- Tb0.6Dy0.4 (P63/mmc, hcp, under 4.4 MPa axial stress, along b, 77 K): saturation magnetostriction (experimental) 6300 10⁻⁶
- Fe2.69Ti0.31O4 (along [111], 290 K): saturation magnetostriction (experimental) 104 10⁻⁶
- Fe (approximate value, along [111]): saturation magnetostriction (experimental) -20 10⁻⁶
- Y3Fe4.2Ga0.8O12 (garnet, along [100], 300 K): saturation magnetostriction (experimental) -0.85 10⁻⁶
- Ni0.77Fe0.23 (78% Ni, taken as weight percent, slowly cooled, along [100], 298 K): saturation magnetostriction (experimental) 13 10⁻⁶
- Mn0.85Fe2.15O4 (along [111], 77 K): saturation magnetostriction (experimental) 32 10⁻⁶
- Er3Fe5O12 (garnet, along [100], 298 K): saturation magnetostriction (experimental) 2 10⁻⁶
- Er3Fe5O12 (Ia-3d, garnet, along [111], 298 K): saturation magnetostriction (experimental) -4.9 10⁻⁶
- Fe (bcc, along [111], 298 K): saturation magnetostriction (experimental) -18.8 10⁻⁶
- Ni0.690Fe0.310 (cooled at 1.2 C/h, more nearly ordered, along [100], 298 K): saturation magnetostriction (experimental) 20.9 10⁻⁶